Measured properties

composition	density (experimental) [g/cm³]
Ti2B5 (hexagonal, theoretical (X-ray) density)	4.63
Te (P3121, selenium type, from unit cell)	6.242
K2Sb(PO4)O2 (Pnma, orthorhombic, directly measured density)	3.5
Pt0.798Ir0.202 (20 wt% Ir)	21.7
FeAl2(OH)2(PO4)2 (scorzalite, mineral specific gravity)	3.35
PbFe12O19 (P63/mmc, magnetoplumbite, theoretical (X-ray) density, 298 K)	5.66
BN (hexagonal)	2.3
MgFe(SO4)2(OH)(H2O)7 (P21/c, botryogen, specific gravity)	2.1
EuGa2P2 (monoclinic, calculated from X-ray cell, 100 K)	5.398
Na3Pb2(SO4)3Cl (hexagonal, calculated from X-ray cell, 298 K)	4.544
K20Ga6Sb12.66 (hexagonal, calculated from X-ray cell)	3.05
Pb (99.9% purity, given as specific gravity, 295 K)	11.34